{"formula": "TaC (298 K)", "source": "lab-measured", "resistivity [μΩ cm]": 25}
{"formula": "Pu (γ, 508 K)", "source": "lab-measured", "resistivity [μΩ cm]": 107.5}
{"formula": "Fe0.952Ni0.048 (95 wt% Fe, 300 K)", "source": "lab-measured", "resistivity [μΩ cm]": 20.2}
{"formula": "Al (electrical conductivity, DC, 298 K)", "source": "lab-measured", "resistivity [μΩ cm]": 2.81}